Measured properties

| formula | density [g/cm³], experimental |
|---|---|
| In | 7.2 |
| PbZrF6 (Cmme) | 5.9 |
| PbS (cubic, 293 K) | 7.59 |
| NaCl (298 K) | 2.163 |
| WSBr4 (P21/c, X-ray density) | 5.06 |
| Cd (given as specific gravity) | 8.642 |
| Ca3Fe2Si3O12 (Ia-3d, garnet, given as specific gravity) | 3.86 |
| IrB1.15 (tetragonal, theoretical density) | 16.73 |
| Rh (specific gravity relative to water, 293 K) | 12.5 |
| Sn2P2Se6 (monoclinic) | 5.08 |
| LiTlHPO3 (C2, monoclinic) | 4.91 |
| CO2 (solid, 143 K) | 1.627 |
| Fe (cubic) | 7.87 |
| FeO(OH) (γ, lepidocrocite) | 3.973 |
| Ca3Al2Si3O12 (Ia-3d, grossularite (garnet)) | 3.57 |
| Mn3Al2Si3O12 (Ia-3d, spessartine, calculated from lattice constant) | 4.197 |
| KH2PO4 (I-42d, tetragonal) | 2.3325 |
| Na5P3O10(H2O)6 | 2.12 |
| CaMgSi2O6 (diopside, natural mineral, specific gravity, 0.68% TiO2, 1.06% Fe2O3) | 3.19 |
| TiC (NaCl type, theoretical (from lattice)) | 4.938 |
| C (amorphous, film, diamond-like carbon, filtered arc, film stress 8.4 GPa) | 3.1 |
| MgO (theoretical density) | 3.57 |
| SiC (ceramic, hot-pressed, 773 K) | 3.2 |
| Ce (listed as specific gravity) | 6.771 |
| Zr(HPO4)2 (α) | 2.62 |
| Sn (beta, 298 K) | 7.29 |
| Na2Al2Si3O10(H2O)2 (natrolite, specific gravity) | 2.23 |
| TiBr3 (R-3, rhombohedral) | 4.24 |
| AgCl (Fm-3m, rock salt, X-ray, 300 K) | 5.57 |
| AlO(OH) (boehmite (γ)) | 3.01 |
| MgSO4(H2O) (kieserite) | 2.573 |
| Pd (cubic, 273.15 K) | 11.97 |